{"formula": "BiB3O6 (α, 298 K)", "source": "experimental", "piezoelectric coefficient d34 [pC/N]": 19}